Experimental results

[lab-measured] BeCl2: melting point = 400 °C
[lab-measured] NaBH4: melting point = 497 °C
[lab-measured] HfO2: melting point = 2800 °C
[lab-measured] Co (rounded to nearest 10 C): melting point = 1500 °C
[lab-measured] UB2 (P6/mmm, AlB2 type): melting point = 2385 °C
[lab-measured] CrO2Cl2: melting point = -96.5 °C
[lab-measured] Na2S(H2O)9 (incongruent): melting point = 49 °C
[lab-measured] SiHCl3: melting point = -126.6 °C
[lab-measured] Zn3Sb2: melting point = 566 °C
[lab-measured] NH3OHCl (P21/c): melting point = 157 °C
[lab-measured] KBH4 (Fm-3m, face-centred cubic): melting point = 585 °C
[lab-measured] TiC (Fm-3m, halite): melting point = 3065 °C
[lab-measured] ZnO (ceramic, approximate, 1 wt% Gd additive): melting point = 1975 °C
[lab-measured] LiBH4: melting point = 284 °C
[lab-measured] Ta (Im-3m, bcc): melting point = 2980 °C
[lab-measured] Cu2O: melting point = 1234 °C